{"formula": "SiO2 (quartz, 298 K)", "source": "measured", "elastic constant C66 [GPa]": 40}
{"formula": "Al4SiO8 (mullite, 298 K)", "source": "measured", "elastic constant C66 [GPa]": 80}
{"formula": "SiO2 (α-quartz, 294 K)", "source": "measured", "elastic constant C66 [GPa]": 40}
{"formula": "KAl3Si3O10(OH)2 (muscovite, 298 K)", "source": "measured", "elastic constant C66 [GPa]": 72}
{"formula": "LiTaO3 (from (c11-c12)/2)", "source": "measured", "elastic constant C66 [GPa]": 98}
{"formula": "(NH4)2BeF4 (190 K)", "source": "measured", "elastic constant C66 [GPa]": 10}
{"formula": "TiO2 (rutile)", "source": "measured", "elastic constant C66 [GPa]": 189}
{"formula": "Mg2SiO4 (forsterite (olivine))", "source": "measured", "elastic constant C66 [GPa]": 81}
{"formula": "SiO2 (α-quartz, 373 K)", "source": "measured", "elastic constant C66 [GPa]": 41}
{"formula": "SiO2 (α-quartz, cultured quartz, constant electric field, 296 K)", "source": "measured", "elastic constant C66 [GPa]": 40}
{"formula": "PbMoO4 (tetragonal 4/m)", "source": "measured", "elastic constant C66 [GPa]": 34}
{"formula": "La2CuO4 (297 K)", "source": "measured", "elastic constant C66 [GPa]": 97}